Laboratory data

Al (nominal value, 300 K) by measurement -> Young's modulus 70 GPa
Al2O3 by measurement -> Young's modulus 381 GPa
SiC (ceramic, substrate ceramic) by measurement -> Young's modulus 390 GPa
Co (polycrystal, sintered and forged, 99.9% Co, 470 K) by measurement -> Young's modulus 196 GPa
ZnS (F-43m, zincblende) by measurement -> Young's modulus 75 GPa
Mg (polycrystal) by measurement -> Young's modulus 46.195 GPa
TiC (293 K) by measurement -> Young's modulus 451.11 GPa
Ir by measurement -> Young's modulus 524 GPa
SrTiO3 by measurement -> Young's modulus 264 GPa
Cr (bcc) by measurement -> Young's modulus 279 GPa
Nb0.67Zr0.33 (polycrystal, 0.5 mm wire, 300 K) by measurement -> Young's modulus 117 GPa
SiC (ceramic, sintered engineering ceramic, bending, 298 K) by measurement -> Young's modulus 345 GPa
SiC (F-43m, polycrystal, β, CVD) by measurement -> Young's modulus 466 GPa
Si (crystal with (111) cleavage plane) by measurement -> Young's modulus 170 GPa
GaSb (F-43m, sphalerite) by measurement -> Young's modulus 76 GPa
Ni (Fm-3m, fcc, in tension) by measurement -> Young's modulus 207 GPa
Ti (commercially pure, grade 2, 373 K) by measurement -> Young's modulus 103 GPa
Fe (bcc) by measurement -> Young's modulus 209.9 GPa
Al2O3 (ceramic, 99.7 grade) by measurement -> Young's modulus 350 GPa
Fe (Fm-3m, austenite (fcc), 1258 K) by measurement -> Young's modulus 112 GPa
Al2O3 (ceramic, hot pressed, 298 K) by measurement -> Young's modulus 400 GPa
Ni0.80P0.20 (amorphous, film, electroless, 11.5 wt% P, 50 nm indentation depth) by measurement -> Young's modulus 130 GPa
Th by measurement -> Young's modulus 72.4 GPa
MgAl2O4 (ceramic, spinel, sintered, 3-10% porosity) by measurement -> Young's modulus 238 GPa